Laboratory data

Sb0.14GaN (film, 9e+16 carriers per cm³, wurtzite, p-type, sputtered at 400 C, nominal target composition) by measurement -> hole mobility 146 cm²/(V s)
Si (6.8e+15 carriers per cm³, minority carriers, n-type Czochralski, dopant-compensated; carrier density is of electrons) by measurement -> hole mobility 221 cm²/(V s)
InP (F-43m, 3e+16 carriers per cm³, zincblende, Cd-doped, 77 K) by measurement -> hole mobility 1200 cm²/(V s)
GaSb (F-43m, zinc blende) by measurement -> hole mobility 680 cm²/(V s)
ZnO (film, 9e+16 carriers per cm³, N-doped p-type, grown by MBE) by measurement -> hole mobility 2 cm²/(V s)
Zn3P2 (P42/nmc, tetragonal) by measurement -> hole mobility 20 cm²/(V s)
Ge (Fd-3m, diamond, 77 K) by measurement -> hole mobility 35000 cm²/(V s)
CdS (P63mc, wurtzite) by measurement -> hole mobility 18 cm²/(V s)
Ge2Sb2Te5 (amorphous, trap-limited) by measurement -> hole mobility 2e-05 cm²/(V s)
SN (polymeric (SN)x, semimetal, from magnetoresistance, along b, 4.2 K) by measurement -> hole mobility 430 cm²/(V s)
CsSnI3 (Pnma, 1e+17 carriers per cm³, black orthorhombic perovskite (B-γ), p-type, Hall, 298 K) by measurement -> hole mobility 585 cm²/(V s)
Ge (intrinsic, lattice-limited, 300 K) by measurement -> hole mobility 1900 cm²/(V s)
GaAs (F-43m, zincblende, purest available material, drift, 300 K) by measurement -> hole mobility 320 cm²/(V s)
GaN (film, 2e+16 carriers per cm³, Mg-doped p-type, LEEBI-activated, approximate, Hall, 298 K) by measurement -> hole mobility 8 cm²/(V s)
AlN (P63mc, wurtzite, doped p-type, authors advise caution, 290 K) by measurement -> hole mobility 14 cm²/(V s)
GaAs (film, 9.3e+18 carriers per cm³, p-type, Zn-doped, cycled OMVPE growth, Hall) by measurement -> hole mobility 66 cm²/(V s)